BaGa2SiS6 has a forbidden gap of 3.75 eV. With a forbidden gap of about 0.97 eV, Ag8SiSe6 is a semiconductor. CaAl2Si2 is a metal, with no forbidden gap. It takes 2.34 eV to lift an electron across the forbidden gap of KYbSiS4.